Measured properties

- XeMnF10: Curie-Weiss temperature (measured) -8 K